formula, source, refractive index
MgO (at 4850 nm), measured, 1.642
"TiO2 (powder, anatase)", measured, 2.55